As measured, EuFe2As2 (for Eu, 4.2 K) is found to have a hyperfine field of 26 T.

As measured, Eu3Fe5O12 (garnet, first of two Eu3+ sites, for Eu) is found to have a hyperfine field of 63 T.

As measured, NpCo2Si2 (for Np, 4.2 K) is found to have a hyperfine field of 287 T.

As measured, Fe0.28TaS2 (for Fe) is found to have a hyperfine field of 15 T.

Fe2O3 (powder, maghemite, tetrahedral A site Fe3+; natural sample, for Fe, 80 K) was studied experimentally, and its hyperfine field equals 50 T.

Y2Co14B (8j1 site, for Co, 4.2 K) was studied experimentally, and its hyperfine field equals 12 T.

GdCo4B (2c site, for Co, 4.2 K) was studied experimentally, and its hyperfine field equals 7.3 T.

GdFeO3 (powder, perovskite, mechanosynthesised by 12 h ball-milling, unannealed mixture, for Fe, 85 K) was studied experimentally, and its hyperfine field equals 53 T.

As measured, FeOOH (δ, approximate, for Fe, 298 K) is found to have a hyperfine field of 38 T.

Fe87B5Sc8 (amorphous, average of field distribution, for Fe, 4.2 K) was studied experimentally, and its hyperfine field equals 25 T.

As measured, Fe5Si3 (η, hexagonal, low-field Fe site, for Fe, 77 K) is found to have a hyperfine field of 13 T.

Au2Mn (for Au, 4.2 K) was studied experimentally, and its hyperfine field equals 159 T.

As measured, Nd2Fe11.96Si2.04B (4e site, for Fe, 85 K) is found to have a hyperfine field of 21 T.

Fe3O4 (powder, magnetite, sextet with isomer shift 0.67 mm/s, in airborne particles, for Fe, 298 K) was studied experimentally, and its hyperfine field equals 46 T.

As measured, Fe (Fe0 component in multiphase silicide sample, for Fe) is found to have a hyperfine field of 34 T.

As measured, Fe3O4 (Cc, monoclinic Cc, tetrahedral Fe3+ sites, average of 8, below Verwey transition, for Fe) is found to have a hyperfine field of 51 T.

As measured, Mn1.08Bi (quenched high-temperature phase (QHTP), for Bi) is found to have a hyperfine field of 120 T.

Li0.5Fe2.5O4 (spinel, A-site, for Fe, 300 K) was studied experimentally, and its hyperfine field equals 50 T.

As measured, Cu0.5Co0.5Fe2O4 (powder, spinel, B (octahedral) site, for Fe, 298 K) is found to have a hyperfine field of 49 T.

As measured, SrFe11O19 (P63/mmc, powder, magnetoplumbite, 2a site, nominal Fe-deficient composition, for Fe, 298 K) is found to have a hyperfine field of 51 T.

Fe (dilute impurity in iron host, for Te) was studied experimentally, and its hyperfine field equals 68 T.

Cd2Os2O7 (Fd-3m, powder, pyrochlore, 189Os, single Os site, preliminary fit, for Os, 20 K) was studied experimentally, and its hyperfine field equals 29 T.

YCo11.8Fe0.2B6 (18h site, sextet h3, for Fe, 4.2 K) was studied experimentally, and its hyperfine field equals 16 T.

Fe80Al20 (Im-3m, powder, bcc, disordered, mean of field distribution, mechanically alloyed, for Fe, 298 K) was studied experimentally, and its hyperfine field equals 28 T.

Y2Fe14B (line at 36.7 MHz, one of two Y sites (4g, 4f), for Y) was studied experimentally, and its hyperfine field equals 18 T.

Fe2O3 (hematite, corrosion deposit, for Fe, 298 K) was studied experimentally, and its hyperfine field equals 51 T.

As measured, FeNi (completely disordered, from meteorite L1_0 alloy, for Fe, 298 K) is found to have a hyperfine field of 31 T.

FeF3 (saturation value at zero temperature, for Fe, 0 K) was studied experimentally, and its hyperfine field equals 62 T.

As measured, Fe2CoSi (film, Fe site with 4 magnetic and 4 Si nearest neighbours, epitaxial (111) film 25 nm on Ge, for Fe) is found to have a hyperfine field of 19 T.

Fe4N (film, γ', sextet of relative intensity 1, high field; nitrided layer on cast steel, for Fe, 298 K) was studied experimentally, and its hyperfine field equals 34 T.